MnNb3S6
Energy gap: 0 eV

Nb2N
Energy gap: 0 eV